Laboratory data

Task: give the experimental result for MnPd (P4/mmm, L1_0).
Answer: unit cell a = 4.07 Å, c = 3.59 Å

Task: give the experimental result for Cd10P15Pd75 (P4/mmm, powder, TlAsPd5 type).
Answer: unit cell a = 3.984 Å, c = 6.982 Å

Q: What unit cell has been measured for Sr2Fe0.97V0.03MoO6 (I4/m, powder, tetragonal double perovskite, 300 K)?
A: a = 5.572 Å, c = 7.899 Å.

Task: give the experimental result for NdMnO3 (orthorhombic perovskite (GdFeO3 type)).
Answer: unit cell a = 5.38 Å, b = 5.854 Å, c = 7.557 Å

Task: give the experimental result for UBi2 (P4/nmm, Cu2Sb type).
Answer: unit cell a = 4.454 Å, c = 8.926 Å

Q: What unit cell has been measured for YRh (Pm-3m, B2 (CsCl type), superlattice lines not detected)?
A: a = 3.407 Å.

Task: give the experimental result for TlSr2CaCu2O7 (P4/mmm).
Answer: unit cell a = 3.797 Å, c = 12.092 Å

Q: What unit cell has been measured for Ru (P63/mmc, hcp, 293 K)?
A: a = 2.706 Å, c = 4.282 Å.